{"formula": "ZnCMn3 (cubic perovskite)", "source": "measured", "Curie temperature [K]": 353}
{"formula": "DyCo0.6Ni0.4 (approximate, ferromagnetic-like transition)", "source": "measured", "Curie temperature [K]": 50}
{"formula": "HoAl (Pbcm)", "source": "measured", "Curie temperature [K]": 26}
{"formula": "Mg1.1Fe1.8Ti0.1O4 (Fd-3m, polycrystal, spinel, slowly cooled)", "source": "measured", "Curie temperature [K]": 605}
{"formula": "Ni2Mn1.4In0.48Si0.12 (polycrystal, austenite, austenite phase, transforms to martensite on cooling)", "source": "measured", "Curie temperature [K]": 276}
{"formula": "UGaIr (P-62m, Fe2P type)", "source": "measured", "Curie temperature [K]": 64}
{"formula": "Ni46Mn41In13", "source": "measured", "Curie temperature [K]": 310}
{"formula": "Ni45Mn36.5In13.5Co5 (glass-coated microwire annealed 823 K for 30 min, approximate)", "source": "measured", "Curie temperature [K]": 280}
{"formula": "GaMo4S8 (ferromagnetic and cycloidal order below Tc)", "source": "measured", "Curie temperature [K]": 19}
{"formula": "Na5Co3F14 (chiolite type)", "source": "measured", "Curie temperature [K]": 108}
{"formula": "Ni50Mn25Ga20Fe5 (austenite, nominal composition)", "source": "measured", "Curie temperature [K]": 396}
{"formula": "Mn0.98V0.02CoGe (polycrystal, first-order magnetostructural FM/PM transition, approximate, at 0.1 T, with thermal hysteresis)", "source": "measured", "Curie temperature [K]": 298}
{"formula": "(Cr0.8Mn0.2)2GeC", "source": "measured", "Curie temperature [K]": 270}
{"formula": "Fe2MnSi (Fm-3m, Heusler L2_1, approximate)", "source": "measured", "Curie temperature [K]": 230}
{"formula": "La0.469Sm0.201Pb0.33MnO3", "source": "measured", "Curie temperature [K]": 286}
{"formula": "Mn5Ge2 (κ, low-temperature phase)", "source": "measured", "Curie temperature [K]": 710}
{"formula": "La(Fe0.885Si0.115)13", "source": "measured", "Curie temperature [K]": 198}
{"formula": "ErAl1.77Ni0.23", "source": "measured", "Curie temperature [K]": 25}
{"formula": "Sr2CrReO6 (perovskite)", "source": "measured", "Curie temperature [K]": 620}
{"formula": "La0.6Ca0.37Ce0.03MnO3", "source": "measured", "Curie temperature [K]": 246}
{"formula": "TmCuSi", "source": "measured", "Curie temperature [K]": 9}
{"formula": "Gd3Fe5O11.6F0.4", "source": "measured", "Curie temperature [K]": 549}
{"formula": "NiCr0.1Fe1.9O4 (ceramic, nanocrystalline)", "source": "measured", "Curie temperature [K]": 789}
{"formula": "PuSb (approximate; antiferromagnetic above, up to about 90 K)", "source": "measured", "Curie temperature [K]": 70}
{"formula": "Ni2Mn1.392In0.608 (polycrystal, austenite, austenite phase, transforms to martensite on cooling)", "source": "measured", "Curie temperature [K]": 323}
{"formula": "Sr2FeMoO6 (tetragonal)", "source": "measured", "Curie temperature [K]": 426}
{"formula": "Tb0.6Y0.4Al2", "source": "measured", "Curie temperature [K]": 51}
{"formula": "Ni0.7560Al0.2440", "source": "measured", "Curie temperature [K]": 38}
{"formula": "Fe3O4 (polycrystal, spinel)", "source": "measured", "Curie temperature [K]": 849}
{"formula": "Fe4N (Pm-3m, E2_1 cubic)", "source": "measured", "Curie temperature [K]": 769}
{"formula": "Tb (P63/mmc, hcp, helical antiferromagnetic to ferromagnetic transition)", "source": "measured", "Curie temperature [K]": 220}
{"formula": "LaMnSi (P4/nmm, PbFCl type)", "source": "measured", "Curie temperature [K]": 295}